Measured properties

RaF2 (Fm-3m, C1) by measurement -> density 6.75 g/cm³
CaCl2 (hydrophilite, given as specific gravity) by measurement -> density 2.152 g/cm³
Li0.25Sm0.75Mg0.25Ti0.75O3 (Pnma, perovskite, theoretical density from X-ray cell) by measurement -> density 5.97 g/cm³
Sn (white tin (β), tetragonal) by measurement -> density 7.31 g/cm³